Measurements on Pt (at 404 nm) yield a reflectance of 61 %. Measurements on KCl (at 63000 nm, sylvite, residual-ray band) yield a reflectance of 80 %. By experiment, one obtains for Ni11As8 (at 600 nm, maucherite, in air, unpolarised, mean over grains) a reflectance of 52 %. Measurements on Cu (film, at 3000 nm, evaporated film) yield a reflectance of 99 %. Measurements on Gd (at 400 nm, smooth surface, 298 K) yield a reflectance of 52 %. By experiment, one obtains for Si (amorphous, at 10600 nm, typical value, varies with preparation, 298 K) a reflectance of 32 %. By experiment, one obtains for NiAsSe (Pa-3, at 540 nm, jolliffeite) a reflectance of 51 %. Measurements on NiAs (nickeline, green light, in the basal plane) yield a reflectance of 49 %. By experiment, one obtains for Ca4Al2Fe2O10 (at 589 nm, brownmillerite, minimum over orientations) a reflectance of 11 %. By experiment, one obtains for Pd8As3 (at 470 nm, stillwaterite, R2, polished section) a reflectance of 53 %. Measurements on NiS (at 650 nm, millerite, in the basal plane) yield a reflectance of 54 %. By experiment, one obtains for Ag3Sb (at 546 nm, dyscrasite, natural mineral, polished section) a reflectance of 65 %. By experiment, one obtains for Mg0.9Fe0.1TiO3 (at 580 nm, geikielite, natural solid solution, 29.4 wt% MgO, in the basal plane) a reflectance of 14 %. By experiment, one obtains for CuFeS2 (I-42d, at 470 nm, chalcopyrite) a reflectance of 31 %. By experiment, one obtains for Ag (at 750 nm) a reflectance of 99 %. Measurements on Al2O3 (at 590 nm, mean reflectance) yield a reflectance of 7.6 %. Measurements on NiAs (at 1000 nm, nickeline, unpolarised light, mean of many measurements, polished natural mineral) yield a reflectance of 71 %. Measurements on Rh (at 300 nm, specular, Heraeus data) yield a reflectance of 72 %. By experiment, one obtains for Pt (at 370 nm, native platinum mineral, mean of measurements) a reflectance of 55 %. By experiment, one obtains for Cu9S5 (at 600 nm, digenite, mean over natural samples, polished section, unpolarised) a reflectance of 20 %. Measurements on KCl (at 10600 nm, 298 K) yield a reflectance of 3 %. By experiment, one obtains for Al (at 10000 nm, band 9-11 um, 298 K) a reflectance of 97 %. By experiment, one obtains for Au (visible light) a reflectance of 74 %. By experiment, one obtains for Fe3O4 (at 520 nm) a reflectance of 19 %. By experiment, one obtains for CdTe (at 551 nm) a reflectance of 26 %. By experiment, one obtains for Cr (at 600 nm, polished surface, 293 K) a reflectance of 56 %. Measurements on Ag (at 650 nm, polished surface, 293 K) yield a reflectance of 96 %. Measurements on Pd5Sb2 (at 400 nm, stibiopalladinite, R1 of anisotropic section, minor Cu) yield a reflectance of 40 %. Measurements on Cu3(VO4)2 (P-1, at 546 nm, mcbirneyite) yield a reflectance of 18 %. Measurements on InAs (at 619.9 nm, derived from ellipsometric n and k, 300 K) yield a reflectance of 37 %. By experiment, one obtains for Pd11Te2Se2 (Fd-3m, at 589 nm, miessiite) a reflectance of 54 %. Measurements on Au (film, at 220 nm, freshly evaporated mirror coating, normal incidence) yield a reflectance of 28 %.